Reported measurements

composition & method & elastic constant C11 [GPa] \\
\hline
Cs (78 K) & experiment & 2.5 \\
Hf (hexagonal, 298 K) & experiment & 181 \\
ZnS (cubic, 298 K) & experiment & 108 \\
Y (P63/mmc, hcp, 400 K) & experiment & 76 \\
Ge (diamond) & experiment & 126 \\
Ta (Im-3m, bcc, adiabatic, 300 K) & experiment & 267 \\
GaSb (F-43m, ZnS type, adiabatic) & experiment & 88 \\
Mg0.75Fe0.36Al1.90O4 (spinel (pleonaste)) & experiment & 270 \\